Measurements on Mg1.86Fe0.14SiO4 (olivine, along [001]) yield a longitudinal speed of sound of 8.427 km/s. Measurements on SiC (ceramic, armour-grade tile, density 3.155 g/cm3) yield a longitudinal speed of sound of 11.7 km/s.